Reported measurements

As measured, Fe0.1Co0.4Ni0.5 (473 K) is found to have a magnetic anisotropy constant of -0.0054 MJ/m³.
As measured, Fe0.6Co0.4 (K1, 293 K) is found to have a magnetic anisotropy constant of 0.0045 MJ/m³.